- Al0.12Ga0.88N (film, 1.5e+18 carriers per cm³, n-type, undoped, as grown by MOCVD, Hall, 298 K): electron mobility (measured) 2.1 cm²/(V s)
- GaAs (film, 4.1e+15 carriers per cm³, n-type, unintentionally doped, (111) epitaxial on Verneuil spinel, Hall): electron mobility (measured) 3820 cm²/(V s)
- PbTe0.997I0.003 (Fm-3m, 2.3e+19 carriers per cm³, rock salt, n-type, Hall, 298 K): electron mobility (measured) 206 cm²/(V s)
- GaSb (300 K): electron mobility (measured) 7700 cm²/(V s)